compound & method & size of the conduction band offset [eV] \\
\hline
In0.53Ga0.47As (with Al0.52In0.48As, Al0.52In0.48As's edge is higher, 298 K) & experiment & 0.44 \\
HfO2 (film, approximate, films by ALD, MOCVD and MBE, with or without GeO2 interlayer, with Ge) & experiment & 2 \\
ZnS (with Cu2S) & experiment & 1.4 \\
CuBr (with GaAs) & experiment & 0.74 \\
MoS2 (atomically thin van der Waals heterostructure, with MoTe2) & experiment & 0.46 \\
SiC (4H, with SiO2, SiO2's edge is higher) & experiment & 2.5 \\
GaSe (amorphous Si on cleaved GaSe, with Si) & experiment & 0.2 \\
LiNbO3 (film, extrapolated to 0 K, double-depletion model, with Si) & experiment & 0.16 \\
Lu2O3 (amorphous, film, about 1 nm interfacial silicon oxide, with Si, Lu2O3's edge is higher) & experiment & 2.1 \\
InP (with In0.53Ga0.47As, 298 K) & experiment & 0.27 \\
Al2O3 (film, on Si(100), from measured gap and valence offset with Si gap 1.12 eV, with Si, Al2O3's edge is higher) & experiment & 2.4 \\
MoS2 (monolayer MoS2, with HfO2, HfO2's edge is higher) & experiment & 1.5 \\